Values from experiment

Researchers measured LaCl3(H2O)7 and found that its standard entropy is 463 J/(mol K). Researchers measured V (298 K) and found that its standard entropy is 28.95 J/(mol K).